| composition | Néel temperature [K], measured |
|---|---|
| MnS (fcc lattice of Mn ions) | 165 |
| ErNi2B2C | 6.7 |